formula, source, refractive index
"YPO4 (I41/amd, at 589 nm, xenotime, along c)", lab-measured, 1.8
"Mg3Si4O10(OH)2 (at 589 nm, talc, greatest principal value)", lab-measured, 1.6
"Na0.30Ca0.70Al1.70Si2.30O8 (at 589 nm, bytownite (plagioclase), natural mineral, minor K and Fe, greatest principal value)", lab-measured, 1.6
"CuSO4(H2O)5 (at 589 nm, chalcanthite, triclinic, greatest principal value)", lab-measured, 1.5
"Rb2TeCl6 (Fm-3m, at 589 nm, K2PtCl6 type)", lab-measured, 1.9
Mg(BrO3)2(H2O)6 (at 589 nm), lab-measured, 1.5
"BaZrSi3O9 (P-6c2, at 589 nm, bazirite, natural mineral, in the basal plane)", lab-measured, 1.7
Si3N4 (crystalline), lab-measured, 2.1
"Mg2CO3(OH)2(H2O)3 (at 589 nm, artinite, greatest principal value)", lab-measured, 1.6
"SiO2 (at 589 nm, quartz, in the basal plane)", lab-measured, 1.5
"Sb2O3 (powder, at 589 nm, cubic, average index)", lab-measured, 2.1
"AgBr (Fm-3m, at 589 nm, bromargyrite (halite type))", lab-measured, 2.3
"NaFe3(SO4)2(OH)6 (at 589 nm, natrojarosite, along c)", lab-measured, 1.8
"Al2(SO4)2(OH)2(H2O)9 (at 589 nm, lapparentite, middle principal value)", lab-measured, 1.5
"Cu(IO3)2 (at 589 nm, α, middle principal value)", lab-measured, 1.9
"Na2H2P2O6(H2O)6 (at 535 nm, least principal value)", lab-measured, 1.5
"MgAl2O4 (at 589 nm, spinel, pale pink gem)", lab-measured, 1.7
"SiO2 (amorphous, film, deposited by silane decomposition)", lab-measured, 1.4
"SiO2 (cristobalite, average)", lab-measured, 1.5
"NaI (at 410 nm, Tl-activated, 300 K)", lab-measured, 1.9
"Tl3AsSe3 (at 1553 nm, along c, 298 K)", lab-measured, 3.2
"Ca2P2O7 (at 589 nm, greatest principal value)", lab-measured, 1.6
"(NPF2)3 (at 589 nm, greatest principal value)", lab-measured, 1.5
H2O (ice), lab-measured, 1.3